Measured properties

formula, source, linear thermal expansion coefficient [10⁻⁶/K]
GdB6 (cubic), experimental, 8.64
Cu0.706Zn0.294 (293 K), experimental, 20
Ru (286 to 305 K), experimental, 6.75
"Al2O3 (polycrystal, α, fibre)", experimental, 8.5
"ThO2 (ceramic, 293 to 1773 K)", experimental, 9.8
"BaYCo2O6 (double perovskite, oxygen-deficient (O6-delta), wide-range average, may include chemical expansion, 353 to 1173 K)", experimental, 15.8
"Bi2Sr2CaCu2O8 (ceramic, 2212 low-Tc phase, nominal 2:2:1:2 composition, oxygen content not determined, along c, 850 to 1100 K)", experimental, 23
"TaC (Fm-3m, NaCl type)", experimental, 6.61
"Si3N4 (ceramic, hot-pressed)", experimental, 3
"MnSe (Fm-3m, α, NaCl type, 723 to 983 K)", experimental, 14.3
Al (cubic), experimental, 23.29
"Nd0.2Dy0.2Ho0.2Y0.2Er0.2TaO4 (ceramic, 1273 K)", experimental, 10.3